According to lab measurements, Si0.65Ge0.35 (film, relaxed, for As, 1085 to 1323 K) has an activation energy of diffusion of 3.7 eV.